{"formula": "YbNi4P2 (P42/mnm, polycrystal, ZrFe4Si2 type)", "source": "experimental", "magnetic order": "ferromagnetic"}
{"formula": "GdBa2Cu3O7 (oxygen content 7-δ, δ not stated; Gd moments order along c)", "source": "experimental", "magnetic order": "antiferromagnetic"}
{"formula": "Fe0.40Mn0.55Al0.05 (Fm-3m, fcc disordered)", "source": "experimental", "magnetic order": "antiferromagnetic"}
{"formula": "NpB4 (P4/mbm, ThB4 type)", "source": "experimental", "magnetic order": "antiferromagnetic"}
{"formula": "GdBa2Cu3O7 (oxygen content 6+delta)", "source": "experimental", "magnetic order": "antiferromagnetic"}
{"formula": "ErMo6S8 (Chevrel phase, rhombohedral)", "source": "experimental", "magnetic order": "antiferromagnetic"}
{"formula": "FeO(OH) (δ, hexagonal)", "source": "experimental", "magnetic order": "ferrimagnetic"}
{"formula": "Fe(OH)2", "source": "experimental", "magnetic order": "antiferromagnetic"}
{"formula": "BaNi2(AsO4)2 (R-3, collinear, moments in ab plane)", "source": "experimental", "magnetic order": "antiferromagnetic"}
{"formula": "Fe7Se8 (NiAs-type superstructure)", "source": "experimental", "magnetic order": "ferrimagnetic"}
{"formula": "NaOsO3 (orthorhombic, insulating phase, 298 K)", "source": "experimental", "magnetic order": "antiferromagnetic"}
{"formula": "CeAl2 (Fd-3m, cubic Laves, incommensurate sinusoidally modulated)", "source": "experimental", "magnetic order": "antiferromagnetic"}
{"formula": "Fe0.65Ni0.35 (disordered alloy)", "source": "experimental", "magnetic order": "ferromagnetic"}
{"formula": "CoI2", "source": "experimental", "magnetic order": "antiferromagnetic"}
{"formula": "MnB (crystalline, not amorphous)", "source": "experimental", "magnetic order": "ferromagnetic"}
{"formula": "RbFeF3 (G-type)", "source": "experimental", "magnetic order": "antiferromagnetic"}
{"formula": "CePdGa (Pnma, TiNiSi type)", "source": "experimental", "magnetic order": "antiferromagnetic"}
{"formula": "Ni2MnIn (Fm-3m, L2_1, collinear)", "source": "experimental", "magnetic order": "ferromagnetic"}
{"formula": "Sr2MgReO6 (I4/m, double perovskite)", "source": "experimental", "magnetic order": "antiferromagnetic"}
{"formula": "Ho3Fe5O12 (Ia-3d, garnet)", "source": "experimental", "magnetic order": "ferrimagnetic"}
{"formula": "CeAl2 (Fd-3m, cubic Laves, modulated structure)", "source": "experimental", "magnetic order": "antiferromagnetic"}
{"formula": "(Fe0.56Co0.44)5GeTe2", "source": "experimental", "magnetic order": "antiferromagnetic"}
{"formula": "Gd0.41Cu0.59 (amorphous, film, sputtered)", "source": "experimental", "magnetic order": "ferromagnetic"}
{"formula": "EuFe2P2 (I4/mmm, ThCr2Si2 type, Eu sublattice, Fe non-magnetic)", "source": "experimental", "magnetic order": "ferromagnetic"}